Reported measurements

Researchers measured BaCa(CO3)2 (P321, paralstonite, X-ray density) and found that its density is 3.62 g/cm³. Researchers measured Na4Al3Si3O12Cl (sodalite, specific gravity, natural gem material) and found that its density is 2.24 g/cm³. Researchers measured CdGa2Te4 (I-4, defect chalcopyrite, 298 K) and found that its density is 5.63 g/cm³. Researchers measured BaCo2Fe16O27 (W-type) and found that its density is 5.31 g/cm³. When Cu1.79S (digenite, pseudo-cubic, Cu-rich side, 298 K) is measured, the density is 5.605 g/cm³. When C (graphite, 293 K) is measured, the density is 2.22 g/cm³. When Se (P3121, hexagonal) is measured, the density is 4.79 g/cm³. When Tl2S (rhombohedral) is measured, the density is 8.39 g/cm³. Researchers measured Cd3As2 (300 K) and found that its density is 6.25 g/cm³. When Rb2O3 (cubic, 273 K) is measured, the density is 3.53 g/cm³. Researchers measured Ga(GaBr4) and found that its density is 3.46 g/cm³. When SnS2 (berndtite (beta)) is measured, the density is 4.46 g/cm³. When Ca3Fe2(SiO4)3 (Ia-3d, garnet (andradite), pure synthetic) is measured, the density is 3.86 g/cm³. When TiO2 (P42/mnm, rutile) is measured, the density is 4.23 g/cm³. Researchers measured Pu (β, body-centered monoclinic (mC34), phase stable 122 to 207 C) and found that its density is 17.7 g/cm³. Researchers measured KBr (cubic, 298 K) and found that its density is 2.74 g/cm³. Researchers measured Fe (Im-3m, bcc, 298 K) and found that its density is 7.875 g/cm³. Researchers measured Pb (commercial purity (chemical lead)) and found that its density is 11.35 g/cm³. Researchers measured CaAlB3O7 (johachidolite) and found that its density is 3.37 g/cm³. Researchers measured NH4Br (cubic, 300 K) and found that its density is 2.4314 g/cm³. Researchers measured ZnTe (F-43m, zincblende, 300 K) and found that its density is 5.51 g/cm³. When NaAlSi3O8 (albite, specific gravity of natural mineral) is measured, the density is 2.62 g/cm³. Researchers measured Pb2SO4SeO4 (olsacherite, specific gravity) and found that its density is 6.55 g/cm³. When Rh2Ge (experimental, not X-ray) is measured, the density is 11.4 g/cm³.